Reported measurements

Measurements on NbO yield a heat of fusion of 85 kJ/mol. By experiment, one obtains for Zn a heat of fusion of 7.07 kJ/mol. By experiment, one obtains for Zn a heat of fusion of 7.3848 kJ/mol. By experiment, one obtains for Mg (hexagonal) a heat of fusion of 8.48 kJ/mol. By experiment, one obtains for N2O4 (cubic) a heat of fusion of 14.65 kJ/mol. Measurements on ZnCl2 (tetragonal) yield a heat of fusion of 10.25 kJ/mol. By experiment, one obtains for Na2CO3 a heat of fusion of 29.7 kJ/mol. By experiment, one obtains for Na2Ti3O7 a heat of fusion of 155.2 kJ/mol. By experiment, one obtains for Re2O7 a heat of fusion of 66.1 kJ/mol. By experiment, one obtains for SiO2 (cristobalite) a heat of fusion of 8.9 kJ/mol. By experiment, one obtains for TiBr4 a heat of fusion of 12.9 kJ/mol. By experiment, one obtains for PbI2 a heat of fusion of 23.4 kJ/mol. Measurements on HgI2 (yellow, orthorhombic) yield a heat of fusion of 18.8 kJ/mol. By experiment, one obtains for PrBr3 a heat of fusion of 47.3 kJ/mol. Measurements on Pb yield a heat of fusion of 4.979 kJ/mol. By experiment, one obtains for PH3 a heat of fusion of 1.13 kJ/mol.